Laboratory data

Fe2SiO4 (polycrystal, fayalite, adiabatic, polycrystalline average, 298 K) was studied experimentally, and its bulk modulus equals 136 GPa.